Experimental results

- YAl3 (P63/mmc, Ni3Sn type): unit cell (lab-measured) a = 6.276 Å, c = 4.582 Å
- Ba0.99Eu0.01Al3Si4N9 (monoclinic): unit cell (lab-measured) a = 5.838 Å, b = 26.689 Å, c = 5.839 Å